Experiments find that VC (Fm-3m, NaCl type) has a unit cell of a = 4.16 Å. Experiment gives Mg1.8Fe0.4V0.8O4 (Fd-3m, spinel, slowly cooled) a unit cell of a = 8.386 Å. Experiment gives BeB6 (tetragonal) a unit cell of a = 10.16 Å, c = 14.28 Å. Experiment gives AcF3 (DO6, small cell, a smaller by sqrt(3)) a unit cell of a = 4.28 Å, c = 7.54 Å. Experiments find that CaMnF5 (CaCrF5 type) has a unit cell of a = 8.938 Å, b = 6.369 Å, c = 7.83 Å. Experiment gives Cr (Im-3m, bcc (A2), 100 K) a unit cell of a = 2.885 Å. Experiments find that Ti2PbC (211 MAX phase) has a unit cell of a = 3.2 Å, c = 13.81 Å. Experiment gives TlCu6S4 (I4/mmm) a unit cell of a = 3.936 Å, c = 24.183 Å. Experiment gives VF2 (P42/mnm, rutile) a unit cell of a = 4.804 Å, c = 3.237 Å. Experiments find that HfSi2 (orthorhombic) has a unit cell of a = 3.677 Å, b = 14.55 Å, c = 3.649 Å. Experiments find that Sn (white) has a unit cell of a = 5.831 Å, c = 3.176 Å. Experiment gives ErFe10V2 (I4/mmm, ThMn12 type) a unit cell of a = 8.475 Å, c = 4.766 Å.